What is the band gap of LaNiAl? It has none, as it is a metal.

Ca₃AlSb₃ has a 0.65 eV band gap.